Laboratory data

composition, source, bulk modulus [GPa]
"BaSO4 (barite, isotropic polycrystalline average)", measured, 54.5
"KBr (Fm-3m, NaCl structure, adiabatic, 298 K)", measured, 14.8
"CaCO3 (R-3c, calcite)", measured, 70
Sm (300 K), measured, 37.7
GaAs, measured, 74.7
C (fcc C70), measured, 7.9
"MnTiO3 (perovskite (MnTiO3-III), high-pressure phase, extrapolated to zero pressure)", measured, 227
"NaCl (Fm-3m, rock salt, isothermal, from single-crystal elastic constants, 298 K)", measured, 23.99